Measured properties

[measured] (NH4)2Mg(SO4)2(H2O)6 (P21/c, Tutton salt, shortest of three metal-water distances (M-O9), for Mg-O): bond length = 2.05 Å
[measured] Ta6Cl15 (average M-M distance within the M6 cluster, for Ta-Ta): bond length = 2.925 Å
[measured] PbUO4 (Pbcm, shortest Pb-O distance, for Pb-O): bond length = 2.455 Å
[measured] MgO (mean octahedral M-X distance, for Mg-O): bond length = 2.105 Å
[measured] B6O (R-3m, for B-O): bond length = 1.49 Å
[measured] CrBr2 (four short bonds of distorted octahedron, for Cr-Br): bond length = 2.54 Å
[measured] CaB3O4(OH)3(H2O) (P21, colemanite, ferroelectric, water B, O9B-H96B, for O-H): bond length = 1.04 Å
[measured] Cs2TcOCl5 (equatorial Cl, cis to oxide, for Tc-Cl): bond length = 2.36 Å